Values from experiment

Experiments find that Fe3O4 has a formation enthalpy of -1120 kJ/mol.
Experiments find that MnSe (cubic, 298 K) has a formation enthalpy of -149 kJ/mol.
Experiments find that UN (298 K) has a formation enthalpy of -291 kJ/mol.
Experiments find that Ba3NpO6 (298 K) has a formation enthalpy of -3090 kJ/mol.